compound, source, unit cell
Sb2S3 (orthorhombic), measured, "a = 11.22 Å, b = 11.3 Å, c = 3.84 Å"
Am2O3 (body-centred cubic), measured, a = 11.03 Å
"FeOCl (FeOCl type, 300 K)", measured, "a = 3.77 Å, b = 7.91 Å, c = 3.3 Å"
(NSOCl)3 (α), measured, "a = 7.55 Å, b = 11.54 Å, c = 10.08 Å"
CaMnMg2Al2(PO4)4(OH)2(H2O)8 (whiteite-(CaMnMg)), measured, "a = 14.84 Å, b = 7 Å, c = 10.11 Å"
Cs2MnF5(H2O) (298 K), measured, c = 4.26 Å
KNd(PO3)4 (α), measured, "a = 8.01 Å, b = 8.43 Å, c = 7.28 Å"
"(NH4)3Dy(SO3)3(H2O) (β, subcell, superstructure quadruples b)", measured, "a = 8.88 Å, b = 3.98 Å, c = 9.48 Å"
HfF4 (β-ZrF4 type), measured, "a = 11.72 Å, b = 9.87 Å, c = 7.64 Å"
"Fe (Im-3m, β (A2), 1070 K)", measured, a = 2.9 Å
"Zn(OH)2 (P-3m1, brucite type)", measured, "a = 3.19 Å, c = 4.64 Å"
ZnSO4(H2O)6 (monoclinic), measured, a = 9.95 Å
"TlReO4 (α, orthorhombically distorted scheelite, form stable below 123 C)", measured, "a = 5.62 Å, b = 5.79 Å, c = 13.3 Å"
"Ho0.01Gd0.60Lu0.39 (powder, hexagonal, 298 K)", measured, "a = 3.58 Å, c = 5.68 Å"
"InSbSe3 (β, monoclinic)", measured, "a = 6.86 Å, b = 3.93 Å, c = 9.38 Å"
"BaRu0.5Mn0.5O3 (P63/mmc, 6H perovskite)", measured, "a = 5.69 Å, c = 13.93 Å"